Values from experiment

[experimental] LiTaO3 (trigonal): piezoelectric coefficient e15 = 2.6 C/m²
[experimental] Ba0.917Ca0.083TiO3 (ceramic, poled, transversely isotropic): piezoelectric coefficient e15 = 10.9 C/m²
[experimental] Pb0.988(Ti0.48Zr0.52)0.976Nb0.024O3 (ceramic, poled ceramic): piezoelectric coefficient e15 = 12.3 C/m²
[experimental] (Pb0.855Nd0.11)(Ti0.94Mn0.02In0.04)O3 (ceramic, poled, derived from measured d and compliances, 298 K): piezoelectric coefficient e15 = 5.4 C/m²
[experimental] SiC (α): piezoelectric coefficient e15 = 0.08 C/m²
[experimental] LiNbO3 (R3c): piezoelectric coefficient e15 = 3.7 C/m²
[experimental] AlN: piezoelectric coefficient e15 = -0.48 C/m²
[experimental] BaTiO3 (ceramic, poled along 3): piezoelectric coefficient e15 = 11.4 C/m²
[experimental] LiNbO3: piezoelectric coefficient e15 = 3.7 C/m²
[experimental] Ba2NaNb5O15 (orthorhombic, 296 K): piezoelectric coefficient e15 = 2.8 C/m²
[experimental] LiTaO3: piezoelectric coefficient e15 = 2.6 C/m²
[experimental] Pb(Mg0.2333Nb0.4667Ti0.3)O3 (pseudo-tetragonal (4mm), poled along [001]): piezoelectric coefficient e15 = 13.6 C/m²
[experimental] Ba0.917Ca0.083TiO3 (ceramic, poled, low signal, 298 K): piezoelectric coefficient e15 = 10.9 C/m²
[experimental] Na0.5K0.5NbO3 (ceramic, poled, 298 K): piezoelectric coefficient e15 = 11.3 C/m²
[experimental] LiNbO3 (298 K): piezoelectric coefficient e15 = 3.72 C/m²
[experimental] LiNbO3: piezoelectric coefficient e15 = 3.705 C/m²